When Pb (corroding lead, 99.73+% purity, 298 K) is measured, the thermal conductivity is 34.7 W/(m K).
Researchers measured Sc2O3 and found that its thermal conductivity is 16.5 W/(m K).
When Au0.504Ag0.496 (approximate, alloy composition given in wt%, 77 K) is measured, the thermal conductivity is 24 W/(m K).
Researchers measured BeO (ceramic, 366 K) and found that its thermal conductivity is 180 W/(m K).